Laboratory data

composition, source, unit cell
"La1.85Sr0.15CuO4 (I4/mmm, tetragonal, 300 K)", experimental, c = 13.226 Å
"Cu5Si (P4132, beta-Mn type)", experimental, a = 6.21 Å
"Mn2Ti (P63/mmc, MgZn2 type (C14))", experimental, "a = 4.826 Å, c = 7.924 Å"
CeNi3In6 (LaNi3In6 type), experimental, "a = 4.385 Å, b = 7.537 Å, c = 12.06 Å"